- Na5K7Al12Si20O64(H2O)24 (merlinoite): unit cell (measured) a = 14.084 Å, b = 14.264 Å, c = 10.112 Å
- InPrS3 (orthorhombic): unit cell (measured) a = 11.79 Å, c = 3.93 Å
- U2Ti (hexagonal): unit cell (measured) a = 4.828 Å, c = 2.847 Å
- YClH0.81 (R-3m, ZrBr type): unit cell (measured) a = 3.752 Å, c = 27.46 Å
- Hg3Tl4As8Sb2S20 (vrbaite): unit cell (measured) c = 11.23 Å
- Sr2GdMoO6 (rock-salt-ordered double perovskite): unit cell (measured) a = 5.819 Å, b = 5.862 Å, c = 8.249 Å
- Sb2S3: unit cell (measured) a = 11.311 Å, b = 3.836 Å, c = 11.229 Å
- W3Mn78Si19 (R-3, R-phase, approximate composition, hexagonal axes): unit cell (measured) a = 10.86 Å, c = 19.22 Å
- Sm3NiGe2 (La3NiGe2 type): unit cell (measured) a = 11.605 Å, b = 4.242 Å, c = 11.47 Å
- FeSi2 (ferdisilicite, tetragonal): unit cell (measured) a = 2.69 Å, c = 5.08 Å
- SbSeI (orthorhombic, paraelectric): unit cell (measured) a = 8.686 Å, b = 10.393 Å, c = 4.145 Å
- NiO (cubic): unit cell (measured) a = 4.194 Å